Values from experiment

YBa2Cu2.7Fe0.3O7 (ceramic, sintered bar, approximate value, oxygen content about 7, 298 K) was studied experimentally, and its resistivity equals 1700 μΩ cm.

As measured, Ti3SiC2 (film, as-deposited epitaxial single-crystal film) is found to have a resistivity of 25 μΩ cm.

Sc (along a, 298 K) was studied experimentally, and its resistivity equals 64.22 μΩ cm.

As measured, Pb (ideal, residual resistivity subtracted, 295 K) is found to have a resistivity of 21 μΩ cm.

As measured, ZrB2 (hexagonal) is found to have a resistivity of 9.2 μΩ cm.

Sn (electrical conductivity, 373 K) was studied experimentally, and its resistivity equals 15.9 μΩ cm.

HfC (298 K) was studied experimentally, and its resistivity equals 37 μΩ cm.

As measured, WSi2 (film, silicide contact film formed at 900-1100 C) is found to have a resistivity of 70 μΩ cm.

As measured, Cu (commercially pure metal, 293 K) is found to have a resistivity of 1.694 μΩ cm.

Pb (Fm-3m, fcc, 573 K) was studied experimentally, and its resistivity equals 47.938 μΩ cm.

As measured, Cd (P63/mmc, hcp, 293 K) is found to have a resistivity of 7.3 μΩ cm.

As measured, Ag0.297Pd0.703 (300 K) is found to have a resistivity of 40.7 μΩ cm.

As measured, Ti3SiC2 is found to have a resistivity of 22 μΩ cm.

As measured, ZrN (fcc) is found to have a resistivity of 21 μΩ cm.

As measured, Mn (ideal, residual resistivity subtracted, 295 K) is found to have a resistivity of 136 μΩ cm.

UAsTe (UGeTe type, in the basal plane, 300 K) was studied experimentally, and its resistivity equals 270 μΩ cm.